Laboratory data

According to lab measurements, Ca5(BO3)3F (monoclinic) has a monoclinic angle β of 101 °.
According to lab measurements, MgSiO3 (clinoenstatite, 298 K) has a monoclinic angle β of 108 °.
According to lab measurements, BeAlSiO4(OH) (euclase) has a monoclinic angle β of 100 °.
According to lab measurements, SmI2 has a monoclinic angle β of 98 °.